Experimental results

[experimental] LaCl3(H2O)7 (pseudomonoclinic A-centred cell, Z=4, 298 K): unit cell = b = 10.69 Å
[experimental] MoO1.9 (fcc, nanocrystalline, particles below 100 nm): unit cell = a = 4.08 Å
[experimental] UO3 (Pm-3m, δ): unit cell = a = 4.146 Å
[experimental] RuPS (arsenopyrite type, 298 K): unit cell = c = 5.819 Å
[experimental] Hf2Ni2Sn (P42/mnm): unit cell = a = 7.031 Å, c = 6.761 Å
[experimental] NiAs2 (orthorhombic, polymorph with c = 3.537 A): unit cell = a = 4.79 Å, b = 5.792 Å
[experimental] Rb2Hg3Sn2S8 (monoclinic): unit cell = a = 10.132 Å, b = 6.54 Å, c = 13.434 Å
[experimental] PbBi4Te7 (P-3m1, kochkarite): unit cell = a = 4.426 Å, c = 23.892 Å
[experimental] SiO2 (P3221, powder, quartz, phase within coal bottom ash): unit cell = a = 4.919 Å, c = 5.414 Å
[experimental] AgGaSnSe4 (tetragonal): unit cell = c = 10.817 Å
[experimental] PbWO4 (raspite): unit cell = a = 13.555 Å, b = 4.976 Å, c = 5.561 Å
[experimental] Ba3Zn0.5Co0.5NbTaO9 (ceramic, perovskite, hexagonal cell): unit cell = a = 5.78 Å, c = 7.087 Å
[experimental] Na2CO3 (P63mc, α, hexagonal, phase stable above 450 C): unit cell = a = 5.215 Å, c = 6.584 Å
[experimental] MgPdF6 (R-3, LiSbF6 type): unit cell = a = 4.98 Å, c = 13.48 Å
[experimental] Na6CdSn4S12 (monoclinic): unit cell = a = 6.622 Å, b = 11.489 Å, c = 6.999 Å
[experimental] Eu2S3.81 (tetragonal): unit cell = a = 7.86 Å, c = 8.03 Å